By experiment, one obtains for GaN (deep acceptor, for C) a defect level above the valence band of 0.9 eV. Measurements on Ge (double acceptor, second ionisation level, for Mn) yield a defect level above the valence band of 0.37 eV. By experiment, one obtains for Si (Fd-3m, diamond, acceptor, for Al) a defect level above the valence band of 0.072 eV. By experiment, one obtains for Ge (acceptor, substitutional on Ge site, for B) a defect level above the valence band of 0.0104 eV.